formula	Curie temperature (lab-measured) [K]
Fe0.65Co0.35	1210
Ni3Fe	873
Gd5Si2Ge2 (polycrystal, on cooling, first-order magnetostructural transition)	271
HoTiFe11	518